compound	unit cell (lab-measured)
V4O7 (triclinic Magnéli phase, A-1 cell setting, 298 K)	a = 5.509 Å, b = 7.008 Å, c = 12.256 Å
(Pb2FeS3)0.58NbS2 (Pb2FeS3 (Q) subcell of misfit layer compound)	a = 5.763 Å, b = 5.795 Å, c = 14.081 Å